| formula | superconducting temperature [K], experimental |
|---|---|
| Lu0.75Th0.25Rh4B4 (P42/nmc, CeCo4B4 type, primitive tetragonal) | 11.93 |
| HoBa2Cu3O7 (approximate) | 90 |
| Hg0.8Tl0.2Ba2Ca2Cu3O8.33 | 139 |
| Zr5Re24 (I-43m, A12 (chi phase)) | 7.4 |
| Rh2Ga9 (distorted Co2Al9 type) | 1.9 |
| DyBa2Cu3O7 (ceramic, layered perovskite) | 88 |
| Nb3Ge (film, as-deposited ion-beam sputtered film, substrate 600-760 C, maximum value) | 8 |
| La (α) | 4.8 |
| Ir3La7 (P63mc, D10_2) | 2.24 |
| Ba(Fe0.92Co0.08)2As2 (tetragonal, approximate value, Co content approximate) | 23 |
| Ti0.981Ir0.019 (α martensite, as-cast) | 1.4 |
| YB2C2 (YB2C2 type) | 3.6 |
| CeCu2Si2 (approximate, near ambient pressure) | 0.7 |
| La1.85Sr0.15CuO4 (plateau value for hole concentration 0.13 to 0.24 per Cu, annealed in high-pressure oxygen) | 36 |
| Ti70Nb30 (polycrystal, cold drawn 99.93%, aged 1 h at 400 C) | 8.97 |
| W (β) | 3.1 |
| N0.91Nb0.82Ta0.18 (Fm-3m, B1) | 10.9 |
| La0.9FePO (P4/nmm, ZrCuSiAs structure, approximate) | 7 |
| Y2Ba4Cu8O16 (oxygen stoichiometry approximate) | 81 |
| Nb0.22Ti0.78 (Im-3m, bcc) | 7.5 |
| YBa2Cu3O6.5 (ceramic, approximate value) | 54 |
| Ho(Ir0.7Rh0.3)4B4 (P42/nmc, CeCo4B4 type, approximate value) | 1.4 |
| SrTiO3 (doped) | 0.33 |
| Hg0.6Tl0.4Ba2Ca2Cu3O8.48 (ceramic, Hg-1223, tetragonal, sintered in air, Hg-1223 dominant phase) | 124 |